Values from experiment

By experiment, one obtains for SbSI (paraelectric phase I, listed as constant-D stiffness, paraelectric phase, 295 K) an elastic constant C13 of 9.3 GPa.